compound, source, linear thermal expansion coefficient [10⁻⁶/K]
SiC, measured, 5.4
"ThGeO4 (I41/a, α, scheelite, along c, 293 to 793 K)", measured, 7.3
"AlN (ceramic, liquid-phase sintered, 293 to 1273 K)", measured, 5.7
"WSi2 (ceramic, mean up to the upper temperature)", measured, 7.8